Experimental results

When (H3O(H2O)3)2Tc6Br11 (P21/c, for Tc-Tc) is measured, the bond length is 2.59 Å.
When NbS2Cl2 (C2/m, NbS2Cl2 type, monoclinic, within cation pair, for Nb-Nb) is measured, the bond length is 2.9 Å.
When BaAl2Ge2O8 (C2/c, celsian type, mean over coordination polyhedron, for Ba-O) is measured, the bond length is 2.853 Å.
Researchers measured S2NAsF6 (C2/m, monoclinic, not corrected for thermal motion, for S-N, 293 K) and found that its bond length is 1.48 Å.
Researchers measured Ga2O3 (C2/m, β (monoclinic), average, octahedral Ga site, for Ga-O) and found that its bond length is 2 Å.
When MoOCl3 (for Mo-O) is measured, the bond length is 1.6 Å.
Researchers measured ZnF2(Pb5(CrO4)3SiO4)2 (P-1, hemihedrite, Cr(3)-O(12), for Cr-O) and found that its bond length is 1.7 Å.
When RbF (for Rb-F, 298 K) is measured, the bond length is 2.815 Å.
When Gd5Si4 (Pnma, powder, orthorhombic Gd5Si4 type, interslab Si-Si pairs, approximate, for Si-Si) is measured, the bond length is 2.76 Å.
When UAlIr (P-62m, Fe2P type (C22), for U-U) is measured, the bond length is 3.71 Å.
When Na2Cd2P6O18(H2O)14 (P-1, mean over CdO6 octahedra, for Cd-O) is measured, the bond length is 2.29 Å.
Researchers measured BaBiO3 (C2/m, type 1 polymorph, monoclinic I2/m, Bi2 site, average of 6 bonds, for Bi-O, 298 K) and found that its bond length is 2.136 Å.
Researchers measured Nb2Se9 (short bond of alternating Nb chain, for Nb-Nb) and found that its bond length is 2.89 Å.
When FeSe2 (Pnnm, marcasite, for Fe-Se) is measured, the bond length is 2.37 Å.
When Al2SiO5 (P-1, kyanite, Si(II) site, fourfold coordinated, for Si-O) is measured, the bond length is 1.63 Å.
When NaCl (derived from measured density and Avogadro number, for Na-Cl) is measured, the bond length is 2.814 Å.